Measured properties

| composition | Young's modulus [GPa], lab-measured |
|---|---|
| MgO (polycrystal, hot-pressed, specimen density 3.574 g/cm3, flatwise flexural mode, 298 K) | 308 |
| MgAl2O4 (Fd-3m, ceramic, spinel) | 277 |
| NbTaW (film, bcc) | 317 |
| SiO2 (amorphous, 298 K) | 71 |
| Fe72.5Ga27.5 (Im-3m, A2, along [100]) | 22 |
| BiCuSeO (polycrystal, 298 K) | 76 |
| Co (P63/mmc, hcp) | 207 |
| Al2O3 (ceramic, sintered ceramic of density 3.8 g/cm3) | 350 |
| C (Fd-3m, diamond, along [111]) | 1200 |
| ZrO2 (ceramic, 1366 K) | 130 |
| Mo (fiber) | 364 |
| CdS | 45 |
| Al2O3 (polycrystal, fibre of density 3.8-3.9 g/cm3) | 414 |
| Mg2Al4Si5O18 (ceramic, cordierite, substrate ceramic) | 120 |
| Al2O3 (approximate average value, 298 K) | 415 |
| MoSi2 (tetragonal) | 407 |